Experimental results

Experiment gives Ti3Al (P63/mmc, D019) a unit cell of a = 5.729 Å, c = 4.574 Å. Experiment gives ZnAl2Se4 (chalcopyrite type) a unit cell of a = 5.492 Å. Experiments find that BaTiO3 (P4mm, tetragonal perovskite) has a unit cell of a = 3.998 Å, c = 4.018 Å. Experiment gives Cu5FeS4 (low-bornite, tetragonal, 298 K) a unit cell of a = 10.94 Å, c = 21.88 Å.